| compound | unit cell, lab-measured |
|---|---|
| Mn2(PO4)F (triplite) | a = 12.065 Å, b = 6.454 Å |
| TlCa2Ba2Cu3O9 (Tl-1223, tetragonal, nominal oxygen content, not determined) | c = 15.9 Å |
| Ca7.97Mg9.47Fe0.56P12O48 (stanfieldite, natural meteorite crystal, composition from structure refinement) | a = 22.797 Å, b = 9.983 Å, c = 17.052 Å |
| CeScSi (I4/mmm, Ca2As type) | a = 4.295 Å, c = 15.78 Å |
| Bi2Sr2CaCu2O8 (film, 2212, approximate) | c = 30 Å |
| RbBe(NH2)3 | a = 12.96 Å, b = 11.55 Å, c = 13.48 Å |
| Ni12P5 (I4/m, LT, Ni12P5 type, annealed at 850 C) | c = 5.074 Å |
| (PbS)1.14NbS2 (orthorhombic misfit layer, NbS2 sublattice) | a = 3.313 Å, b = 5.801 Å, c = 23.807 Å |